Values from experiment

CuTeBr (for Cu) by measurement -> activation energy of ionic conduction 0.41 eV
Li5.5La3Nb1.75In0.25O12 (garnet, for Li) by measurement -> activation energy of ionic conduction 0.51 eV
PbSnF4 (β, for F) by measurement -> activation energy of ionic conduction 0.14 eV
Bi0.85Pb0.15F2.85 (for F) by measurement -> activation energy of ionic conduction 0.54 eV
K1.25Al11O17.125 (P63/mmc, β-alumina, for K, in the basal plane) by measurement -> activation energy of ionic conduction 0.29 eV
Li1.2Fe0.2Hf1.8(PO4)3 (ceramic, NASICON-type, solid-state reaction, for Li) by measurement -> activation energy of ionic conduction 0.42 eV
NaNO2 (paraelectric, Y-cut, approximate value, along Y) by measurement -> activation energy of ionic conduction 1.5 eV
NaPO3 (amorphous, glass, dc conductivity, for Na) by measurement -> activation energy of ionic conduction 0.82 eV
Li4P2S7 (amorphous, glass, for Li) by measurement -> activation energy of ionic conduction 0.36 eV
Na2S2O3 (I (bcc), from sigma*T, for Na) by measurement -> activation energy of ionic conduction 0.33 eV
Ce0.8Yb0.2O1.9 (protonic conduction in H2O/H2 atmosphere, for H, 1000 to 1200 K) by measurement -> activation energy of ionic conduction 0.58 eV
Na2GeS3 (amorphous, glass, dc conductivity, for Na) by measurement -> activation energy of ionic conduction 0.59 eV
Th0.99Ca0.01O1.99 (ceramic, fluorite, total conductivity in air, above 1100 C, for O) by measurement -> activation energy of ionic conduction 1.26 eV
(ThO2)0.75(Y2O3)0.25 (Fm-3m, fluorite, oxygen pressure below 1e-5 atm, for O, 1073 to 1373 K) by measurement -> activation energy of ionic conduction 1.2 eV
KF (from fit of sigma, not sigma T, 973 to 1119 K) by measurement -> activation energy of ionic conduction 2.35 eV